| Crystal | Band gap (eV) |
|---|---|
| Bi₂Fe₄O₉ | 2.1 |
| SrPd₂Bi₂ | 0 |